{"formula": "Ba (sublimation enthalpy)", "source": "measured", "cohesive energy [kJ/mol]": 182}
{"formula": "Tb (enthalpy of atomization at 298.15 K, 298.15 K)", "source": "measured", "cohesive energy [kJ/mol]": 388.7}
{"formula": "Nb (Im-3m, bcc, standard enthalpy of atomization, 298 K)", "source": "measured", "cohesive energy [kJ/mol]": 721}
{"formula": "InSb", "source": "measured", "cohesive energy [kJ/mol]": 523}
{"formula": "Be (sublimation enthalpy at 298.15 K, 298 K)", "source": "measured", "cohesive energy [kJ/mol]": 322}
{"formula": "Zr (enthalpy of atomization to monatomic gas at 298 K, 298 K)", "source": "measured", "cohesive energy [kJ/mol]": 600}
{"formula": "Sm (heat of sublimation)", "source": "measured", "cohesive energy [kJ/mol]": 205.6}
{"formula": "Nd (enthalpy of atomization at 298 K, 298 K)", "source": "measured", "cohesive energy [kJ/mol]": 327.6}
{"formula": "P (red, atomization enthalpy at 298 K, 298 K)", "source": "measured", "cohesive energy [kJ/mol]": 332.2}
{"formula": "Ag (enthalpy of atomisation)", "source": "measured", "cohesive energy [kJ/mol]": 284.1}
{"formula": "P (enthalpy of atomisation at 298 K, 298 K)", "source": "measured", "cohesive energy [kJ/mol]": 316.3}
{"formula": "Se (enthalpy of atomisation at 298 K, 298 K)", "source": "measured", "cohesive energy [kJ/mol]": 210}
{"formula": "Zr (standard enthalpy of atomisation)", "source": "measured", "cohesive energy [kJ/mol]": 610}
{"formula": "Sr (standard atomisation enthalpy)", "source": "measured", "cohesive energy [kJ/mol]": 164}
{"formula": "Ni (enthalpy of atomization at 25 C, 298 K)", "source": "measured", "cohesive energy [kJ/mol]": 427}
{"formula": "P4O10 (298 K)", "source": "measured", "cohesive energy [kJ/mol]": 6734.3}
{"formula": "Fe (enthalpy of atomization at constant pressure, rounded to 2 significant figures)", "source": "measured", "cohesive energy [kJ/mol]": 420}
{"formula": "Ar (solid)", "source": "measured", "cohesive energy [kJ/mol]": 7.5}
{"formula": "Ru (enthalpy of atomization)", "source": "measured", "cohesive energy [kJ/mol]": 640}
{"formula": "Ce (heat of sublimation)", "source": "measured", "cohesive energy [kJ/mol]": 398}
{"formula": "Pt (standard atomisation enthalpy)", "source": "measured", "cohesive energy [kJ/mol]": 565}
{"formula": "Mg(OH)2 (298 K)", "source": "measured", "cohesive energy [kJ/mol]": 2005.9}
{"formula": "Nd (atomization enthalpy at 298.15 K, not 0 K, 298.15 K)", "source": "measured", "cohesive energy [kJ/mol]": 328}
{"formula": "Ba (enthalpy of atomization at 298 K, 298 K)", "source": "measured", "cohesive energy [kJ/mol]": 174}
{"formula": "Be (enthalpy of atomisation at 298 K, from standard state, 298 K)", "source": "measured", "cohesive energy [kJ/mol]": 324.3}
{"formula": "Li", "source": "measured", "cohesive energy [kJ/mol]": 159.3}
{"formula": "C (enthalpy of atomization)", "source": "measured", "cohesive energy [kJ/mol]": 713}
{"formula": "Na (standard atomization enthalpy)", "source": "measured", "cohesive energy [kJ/mol]": 109}
{"formula": "Fe (heat of atomisation)", "source": "measured", "cohesive energy [kJ/mol]": 398}
{"formula": "Re (hcp, atomisation enthalpy at 298 K, 298 K)", "source": "measured", "cohesive energy [kJ/mol]": 777}
{"formula": "Nb (bcc, heat of atomization at 298 K, 298 K)", "source": "measured", "cohesive energy [kJ/mol]": 774}
{"formula": "Th (atomisation enthalpy at 298 K, 298 K)", "source": "measured", "cohesive energy [kJ/mol]": 602}